Pr (hcp, 298 K) | lab-measured | resistivity 68 μΩ cm
C16SbF5 (conductivity, stage 2, in the basal plane, 300 K) | lab-measured | resistivity 2.5 μΩ cm
K (293 K) | lab-measured | resistivity 6.8 μΩ cm
Ni0.743Cr0.215Al0.042 (annealed 400 C 1 h, nominal composition converted from wt%) | lab-measured | resistivity 112.2 μΩ cm
Al (600 K) | lab-measured | resistivity 5.99 μΩ cm
Ni50Zr50 (amorphous, metallic glass) | lab-measured | resistivity 184 μΩ cm
Pt0.747Ir0.253 (293 K) | lab-measured | resistivity 32.5 μΩ cm
AgMg | lab-measured | resistivity 4.873 μΩ cm
Cu (electrical conductivity, 293 K) | lab-measured | resistivity 1.69 μΩ cm
ZrC (face-centred cubic) | lab-measured | resistivity 42 μΩ cm
ZrTe5 (orthorhombic, along a, 298 K) | lab-measured | resistivity 720 μΩ cm
W (573 K) | lab-measured | resistivity 11.4 μΩ cm
Fe0.78B0.22 (amorphous) | lab-measured | resistivity 199 μΩ cm
In (body-centered tetragonal, 273 K) | lab-measured | resistivity 8 μΩ cm
Al (chemically pure, 273 K) | lab-measured | resistivity 2.62 μΩ cm
As (rhombohedral, along c, 295 K) | lab-measured | resistivity 35.6 μΩ cm